Values from experiment

P (standard enthalpy of atomisation) | measured | cohesive energy 79.8 kcal/mol
U (enthalpy of atomisation at 0 K, 0 K) | measured | cohesive energy 127.97 kcal/mol
Pd (heat of atomisation) | measured | cohesive energy 91 kcal/mol
Pb (Fm-3m, fcc, enthalpy of formation of vapor at 298 K, 298 K) | measured | cohesive energy 46.34 kcal/mol
Hf | measured | cohesive energy 148.4 kcal/mol
Rb (atomization energy of the metal) | measured | cohesive energy 19.6 kcal/mol
Sb (enthalpy of atomization at 298 K, 298 K) | measured | cohesive energy 63.2 kcal/mol
KI (298 K) | measured | cohesive energy 124.3 kcal/mol
Er (heat of sublimation at 298 K, 298 K) | measured | cohesive energy 74.5 kcal/mol
Si (Fd-3m, diamond structure, enthalpy of atomization) | measured | cohesive energy 107 kcal/mol
Cs (Im-3m, bcc, heat of sublimation) | measured | cohesive energy 18.84 kcal/mol
Tl (standard enthalpy of atomization at 298 K, 298 K) | measured | cohesive energy 43.34 kcal/mol